- Au (293 K): Young's modulus (experimental) 75.6 GPa
- Fe (bcc, along [111]): Young's modulus (experimental) 283 GPa
- Be (in tension): Young's modulus (experimental) 303 GPa
- Si2N2O (ceramic, hot pressed with 5 wt% MgO, 99% dense): Young's modulus (experimental) 222 GPa
- C (polycrystal, graphite, pyrolytic graphite, in the basal plane, 298 K): Young's modulus (experimental) 34 GPa
- SiO2 (quartz, x-cut): Young's modulus (experimental) 80 GPa
- Ti2SC (211 MAX phase): Young's modulus (experimental) 290 GPa
- W (same in all crystal directions, 298 K): Young's modulus (experimental) 384.6 GPa
- Fe (bcc, along [100]): Young's modulus (experimental) 132 GPa
- Y (P63/mmc, hcp, 298 K): Young's modulus (experimental) 63.5 GPa
- Co0.4849Al0.5131 (Pm-3m, polycrystal, B2, 783 K): Young's modulus (experimental) 255 GPa
- UO2 (ceramic, theoretically dense, 298 K): Young's modulus (experimental) 230 GPa
- Sr8Ga16Ge30 (298 K): Young's modulus (experimental) 91.1 GPa
- Pt (293 K): Young's modulus (experimental) 172 GPa
- Ti0.27V0.73 (polycrystal, β (bcc), VRH average of measured single-crystal constants): Young's modulus (experimental) 112.2 GPa
- TaC (polycrystal, C/Ta 0.994, adjusted to zero porosity, 298 K): Young's modulus (experimental) 538 GPa
- Cu (polycrystal): Young's modulus (experimental) 110.82 GPa
- Ni (298 K): Young's modulus (experimental) 210 GPa
- Ru (hcp): Young's modulus (experimental) 432 GPa
- Ni76P24 (amorphous, quenched): Young's modulus (experimental) 95 GPa
- Si3N4 (ceramic, pressureless sintered, density 3.0 g/cm3, 298 K): Young's modulus (experimental) 280 GPa
- In (face-centered tetragonal): Young's modulus (experimental) 10.8 GPa
- Ni (film, average for polycrystalline thin film): Young's modulus (experimental) 200 GPa
- GaAs (along [100], 298 K): Young's modulus (experimental) 85 GPa
- Rh: Young's modulus (experimental) 345 GPa
- Fe0.9716V0.0284 (minor C, Si, Mn, 0.27% Ni impurities, 298 K): Young's modulus (experimental) 212.8 GPa
- Mo (polycrystal, wire, tensile modulus): Young's modulus (experimental) 331 GPa
- Co0.5049Al0.4930 (Pm-3m, polycrystal, B2, 998 K): Young's modulus (experimental) 243 GPa
- Cu0.706Zn0.294 (α (fcc), 70-30 brass by weight, annealed, 293 K): Young's modulus (experimental) 117 GPa
- Sr8Ga16Ge30 (clathrate, 298 K): Young's modulus (experimental) 91.1 GPa
- W (99.5 wt% W, sintered, hot swaged and annealed): Young's modulus (experimental) 415 GPa
- Al2O3 (R-3c, ceramic, corundum, sintered, density 3.8-3.9 g/cm3): Young's modulus (experimental) 357.94 GPa